Measured properties

formula & method & unit cell \\
\hline
Na5.7(AlO2)5.7(SiO2)10.3(H2O)12 (zeolite P, tetragonal (gismondine type)) & experiment & a = 10.11 Å, c = 9.83 Å \\
ZnS (298 K) & experiment & a = 5.409 Å \\
ErNi9In2 (P4/mbm, YNi9In2 type) & experiment & a = 8.19 Å, c = 4.801 Å \\
YbO (Fm-3m, rock salt, phase prepared at high pressure) & experiment & a = 4.877 Å \\
La1.85Sr0.15CuO4 (film, epitaxial film on SrTiO3, in-plane tensile strain) & experiment & a = 3.837 Å, c = 13.18 Å \\
FeGe (P213, cubic FeSi-type) & experiment & a = 4.689 Å \\
CaPO3F(H2O)2 & experiment & a = 8.65 Å, b = 6.461 Å, c = 5.735 Å \\
MnFe2O4 (film, spinel, nanocrystalline film, about 700 nm thick) & experiment & a = 8.425 Å \\
FeAl2O4 (Fd-3m, spinel) & experiment & a = 8.153 Å \\
(NH4)Al11O17 (beta alumina, ideal formula; beta alumina normally has excess cation) & experiment & a = 5.596 Å, c = 22.89 Å \\
Rh2CuSn (Fm-3m, powder, L21 Heusler, 298 K) & experiment & a = 6.146 Å \\
KOH (α, anti-TlI type) & experiment & a = 3.95 Å \\
GeBi4Te4 (hexagonal) & experiment & a = 4.407 Å, c = 17.384 Å \\
AuMg (Pm-3m, CsCl type) & experiment & a = 3.26 Å \\
CaMn(BeOH)2Si5O13(H2O)2 (chiavennite, natural, Italy) & experiment & a = 8.729 Å, b = 31.326 Å, c = 4.903 Å \\
In2Se3 (hexagonal) & experiment & c = 19.28 Å \\
Li (Fm-3m, fcc, formed by cold working at -195 C, 78 K) & experiment & a = 4.4 Å \\
BiB3O6 & experiment & a = 7.116 Å, b = 4.993 Å, c = 6.508 Å \\
SrCu3Mn4O12 (Im-3, CaCu3Mn4O12 type) & experiment & a = 7.336 Å \\
Na2SnSe3 (orthorhombic) & experiment & a = 13.975 Å \\
Al2SiO5 (kyanite (disthene)) & experiment & a = 7.1 Å, c = 5.6 Å \\
La4CoS7 (tetragonal K2NiF4 type) & experiment & c = 16.377 Å \\
Ga (A11 orthorhombic, 293 K) & experiment & b = 4.52 Å, c = 7.66 Å \\
F (Pm-3n, β (γO type), below -219.67 °C) & experiment & a = 6.67 Å \\
Sn (α) & experiment & a = 6.49 Å \\
TiC (Fm-3m, NaCl type) & experiment & a = 4.32 Å \\
AgErSe2 & experiment & a = 6.88 Å, b = 13.79 Å, c = 4.175 Å \\
Ca4Bi4.3(SiO4)(HSiO4)5O0.95 (P63/m, powder, apatite) & experiment & a = 9.609 Å, c = 7.052 Å \\
Am2(CO3)3(H2O)2 & experiment & a = 14.09 Å \\
KHg (KHg type, triclinic) & experiment & a = 6.59 Å, b = 6.76 Å, c = 7.06 Å \\
Mg(NO3)2(H2O)6 (nitromagnesite) & experiment & a = 6.194 Å, b = 12.707 Å, c = 6.6 Å \\
Nd2Al0.5Si2.5O3.5N3.5 (tetragonal M' phase) & experiment & a = 7.761 Å \\